Experimental results

Experiments find that SnO2 (tetragonal, along c) has a static permittivity of 9.9.